Laboratory data

By experiment, one obtains for Al2Si2O5(OH)4 (kaolinite, 298.15 K) a formation enthalpy of -4119 kJ/mol.